Values from experiment

According to lab measurements, InP (F-43m, zincblende, 300 K) has a longitudinal speed of sound of 5.1 km/s.